Experimental results

VO2 (P42/mnm, rutile, high-temperature, 473 K) by measurement -> unit cell a = 4.56 Å, c = 2.86 Å
Ba2TlTaO6 (ordered perovskite) by measurement -> unit cell a = 8.42 Å
SnAs (Fm-3m, rock-salt) by measurement -> unit cell a = 5.68 Å
Ni2PSn (Ni2PSn type, annealed at 700 °C, in Ni-P-Sn multiphase sample) by measurement -> unit cell b = 3.59 Å
Fe3Sn (P63/mmc, D0_19, oxygen-stabilised phase) by measurement -> unit cell a = 5.44 Å, c = 4.36 Å
Sr0.98AlEu0.02Si4N7 (α, orthorhombic) by measurement -> unit cell a = 11.72 Å
Ag2S (cubic) by measurement -> unit cell a = 4.89 Å
K2Ca2Mg(SO4)4(H2O)2 (polyhalite) by measurement -> unit cell a = 6.96 Å, b = 6.97 Å, c = 8.97 Å